By experiment, one obtains for NaBr (at 750 nm) a refractive index of 1.6.
Measurements on C (amorphous, film, at 632 nm, diamond-like carbon, laser-ablated from graphite, 1064 nm, 5e11 W/cm2, 25% sp2) yield a refractive index of 2.4.
By experiment, one obtains for Al (at 103.3 nm) a refractive index of 0.033.
By experiment, one obtains for Ca3Fe2Si3O12 (at 589 nm, andradite) a refractive index of 1.9.
Measurements on LiNbO3 (at 632.8 nm, 3m, congruent Li/Nb=0.972, in the basal plane) yield a refractive index of 2.3.
By experiment, one obtains for Mn13SbSi2O24 (P6/mmm, at 589 nm, långbanite, in the basal plane) a refractive index of 2.4.
Measurements on Pr2O2(SO4) (at 589 nm, texasite, least principal value) yield a refractive index of 1.8.
By experiment, one obtains for TiO2 (at 589 nm, anatase, in the basal plane) a refractive index of 2.5.
Measurements on Al2OSiO4 (at 589 nm, β, greatest principal value) yield a refractive index of 1.6.
By experiment, one obtains for Ca6Si3O11(OH)2 (P-1, at 589 nm, dellaite, synthetic, middle principal value) a refractive index of 1.7.
By experiment, one obtains for CdTe (at 10600 nm, cubic, point group -43m) a refractive index of 2.6.
By experiment, one obtains for K2ZnSiO4 (at 589 nm) a refractive index of 1.6.
By experiment, one obtains for TiO2 (I41/amd, powder, anatase, average over directions) a refractive index of 2.5.
Measurements on CaCO3 (R-3c, at 500 nm, calcite, in the basal plane, 298 K) yield a refractive index of 1.7.
Measurements on CaMg(CO3)2 (at 589 nm, dolomite, in the basal plane) yield a refractive index of 1.7.
By experiment, one obtains for K3Li2Nb5O15 (at 1064.2 nm, along c, 303 K) a refractive index of 2.1.